composition, source, resistivity [μΩ cm]
"ZrSi (film, deposited film, may depend on deposition, 293 K)", lab-measured, 49
Ag0.990Pd0.010 (350 K), lab-measured, 2.4
"Pb (ideal resistivity, 77 K)", lab-measured, 4.8
"Tm (at standard temperature, along a)", lab-measured, 87
"Hg (rhombohedral, along c, 227.65 K)", lab-measured, 18
Fe64Ni36, lab-measured, 75
"Th (fcc, 293 K)", lab-measured, 15
Nb (293 K), lab-measured, 13